Laboratory data

P4N4F8 (cyclic tetramer, for P-N) by measurement -> bond length 1.51 Å
AgI (P63mc, wurtzite, three basal bonds, for Ag-I) by measurement -> bond length 2.819 Å
Cu(NH3)4(CuI2)2 (P-1, Cu(II) site, N(2), for Cu-N) by measurement -> bond length 2.11 Å
Ru(NO)(NH3)5Cl3 (within nitrosyl ligand, for N-O) by measurement -> bond length 1.1 Å
BaSO4 (before heating, for Ba-O) by measurement -> bond length 2.941 Å
Ba6Ti17O40 (C2/c, average around Ti(6) site, for Ti-O) by measurement -> bond length 1.931 Å
(NH4)2Cu(SO4)2(H2O)6 (Tutton salt, Cu-O(7), long axial bond, for Cu-O, 203 K) by measurement -> bond length 2.25 Å
K2Cr3O9 (Cr(IV), octahedral, for Cr-O) by measurement -> bond length 1.97 Å
HfI4 (ZrCl4 type, shortest of the inequivalent bonds, for Hf-I) by measurement -> bond length 2.677 Å
Sm (R-3m, rhombohedral (ABABCBCAC), for Sm-Sm, 293 K) by measurement -> bond length 3.588 Å
Sc (P63/mmc, hcp, for Sc-Sc) by measurement -> bond length 3.23 Å
CdCl2 (R-3m, CdCl2 type, for Cd-Cl) by measurement -> bond length 2.65 Å
LiAlSi2O6 (spodumene, mean of SiO4 tetrahedron, for Si-O) by measurement -> bond length 1.619 Å
MgSiO3 (powder, perovskite type, average over coordination polyhedron, for Mg-O) by measurement -> bond length 2.2 Å
RbBr (Fm-3m, NaCl type, for Rb-Br) by measurement -> bond length 3.444 Å
GaPO4 (average P-O bond length, for P-O) by measurement -> bond length 1.56 Å
Zr70Ni10Au20 (amorphous, for Zr-Ni) by measurement -> bond length 3 Å
CuSO4(H2O)5 (water-sulfate bond with O...O 2.72 A, for O-H) by measurement -> bond length 0.94 Å
AuTe2Cl (Cmcm, for Au-Cl) by measurement -> bond length 2.93 Å
Mg2Ge (for Mg-Ge) by measurement -> bond length 2.76 Å
Mg2P4O12 (mean over all PO4 tetrahedra, for P-O) by measurement -> bond length 1.539 Å
Mo15Se19 (R-3c, β, shortest Mo-Mo, within Mo3 triangle of Mo6 cluster, for Mo-Mo) by measurement -> bond length 2.675 Å
Fe83B17 (amorphous, for B-Fe) by measurement -> bond length 2.27 Å
FeP4 (P21/c, monoclinic, average, P atoms with two P neighbours, for P-P) by measurement -> bond length 2.209 Å